compound & method & density [g/cm³] \\
\hline
HfGeS (tetragonal, X-ray density) & experiment & 9.09 \\
CuCo2S4 (Fd-3m, carrollite, calculated from X-ray cell) & experiment & 4.83 \\
CaMoO4 & experiment & 4.28 \\
B(OH)3 (sassolite, triclinic) & experiment & 1.48 \\
SrCrO4 (P21/c, monoclinic, 288 K) & experiment & 3.895 \\
BaAl2O4 & experiment & 3.99 \\
SiO2 (W modification, orthorhombic, fibrous) & experiment & 1.98 \\
NH4ReO4 (I41/a) & experiment & 3.97 \\
SiO2 (amorphous, lechatelierite) & experiment & 2.2 \\
NdSI (R-3m, rhombohedral) & experiment & 5.01 \\
Ti (99.9% pure) & experiment & 4.507 \\
YbH2.58 & experiment & 8.33 \\
Ba(N5)(NO3)(H2O)3 (100 K) & experiment & 2.592 \\
CdSe (F-43m, zinc blende) & experiment & 5.66 \\
Au5Sn (ζ', hcp) & experiment & 17.08 \\
Mg (P63/mmc, hcp, 373 K) & experiment & 1.724 \\
MgSiO3 (rhombic enstatite) & experiment & 3.208 \\
SiC (polycrystal, β, CVD, 99.4% dense, 0.05 um grains) & experiment & 3.19 \\
Mn3O3.901 (hausmannite (tetragonally distorted spinel), oxygen-deficient, anion vacancies, corrected for Pb content) & experiment & 4.844 \\
Na2Mg3Fe2Si8O22(OH)2 (C2/m, magnesioriebeckite) & experiment & 3.15 \\
TeI4 (orthorhombic, 298 K) & experiment & 5.05 \\
Ni (fcc, 298 K) & experiment & 8.91 \\
ThB4 & experiment & 8.45 \\
NiO(OH) (powder, β) & experiment & 4.62 \\
SrSn2.05Pb0.95 (P63/mmc, PuAl3 type, X-ray density) & experiment & 7.46 \\
CuO (specific gravity 60/60 F, 289 K) & experiment & 6.4 \\
MgCaSiO4 (Pnma, monticellite, calculated from unit cell) & experiment & 3.054 \\
Y2(SO4)3(H2O)8 (298 K) & experiment & 2.6 \\
Be2SiO4 (phenakite, specific gravity) & experiment & 2.95 \\
CoSeO4(H2O)7 (monoclinic) & experiment & 2.135 \\
Ti2AlC (211 MAX phase) & experiment & 4.1 \\
GeBi6Te10 (trigonal, calculated from lattice parameters) & experiment & 7.769 \\